By experiment, one obtains for RhTa a superconducting temperature of 2 K.

By experiment, one obtains for HgBa2Ca3Cu4O10 (Hg-1234, onset, annealed in 2000 bar oxygen at 300 C, optimally doped) a superconducting temperature of 125 K.

By experiment, one obtains for K2NiC60 (powder, fcc, nominal composition, from Ni2+ chloride) a superconducting temperature of 13.9 K.

Measurements on (Mo0.8Re0.2)80P10B10 (amorphous) yield a superconducting temperature of 8.71 K.

Measurements on YOs3B2 (orthorhombic) yield a superconducting temperature of 6 K.

By experiment, one obtains for Bi2Sr2CaCu2O8 (Bi-2212, tetragonal, optimally oxygen-doped) a superconducting temperature of 92 K.

Measurements on CaAlSi (MgB2 type, approximate) yield a superconducting temperature of 7.7 K.

Measurements on Ga (film, thin film) yield a superconducting temperature of 8.4 K.

Measurements on Na2CsC60 yield a superconducting temperature of 11.6 K.

By experiment, one obtains for AlSr2Ca2Cu3O9 (Al-1223, synthesised under high pressure) a superconducting temperature of 78 K.

Measurements on NaFe0.972Co0.028As (approximate) yield a superconducting temperature of 20 K.

Measurements on TbMo6S8 (Chevrel phase) yield a superconducting temperature of 2.05 K.